Experiment gives Al2SiO5 (kyanite, along c, 366 K) a thermal conductivity of 14.9 W/(m K).

Experiments find that Al64Cu20Co15Si1 (decagonal quasicrystal, in quasiperiodic plane, in the basal plane, 298 K) has a thermal conductivity of 1.8 W/(m K).

Experiments find that ThO2 (sample density 9110 kg/m3, not fully dense, 400 K) has a thermal conductivity of 10.2 W/(m K).

Experiments find that ThO2 (sample density 9.11 g/cm3, 1500 K) has a thermal conductivity of 2.73 W/(m K).

Experiments find that SrTiO3 (lattice part, approximate, 1000 K) has a thermal conductivity of 5 W/(m K).

Experiment gives Fe0.99Pt0.01Si2 (β, n-type, 754 K) a thermal conductivity of 4.61 W/(m K).

Experiment gives CaO (ceramic, 1273 K) a thermal conductivity of 7.5 W/(m K).

Experiments find that C (graphite, highly oriented pyrolytic graphite, in the basal plane, 298 K) has a thermal conductivity of 2000 W/(m K).

Experiment gives Nd a thermal conductivity of 16.3 W/(m K).

Experiment gives Si3N4 (ceramic, β, tape-cast, grain-oriented, along stacking direction) a thermal conductivity of 52 W/(m K).

Experiments find that Y2O3 (Ia-3, bixbyite, undoped, 303 K) has a thermal conductivity of 13.6 W/(m K).

Experiments find that Ag (average over an unstated temperature range, not a room-temperature value) has a thermal conductivity of 441.59 W/(m K).

Experiment gives Cu0.706Zn0.294 (70% Cu-30% Zn brass, taken as weight percent, 298 K) a thermal conductivity of 120 W/(m K).

Experiment gives BeO (311 K) a thermal conductivity of 209 W/(m K).

Experiments find that BN (hexagonal, two-dimensional (few-layer or monolayer) BN) has a thermal conductivity of 484 W/(m K).

Experiments find that Ag (low temperature, purity dependent, 4.2 K) has a thermal conductivity of 1150 W/(m K).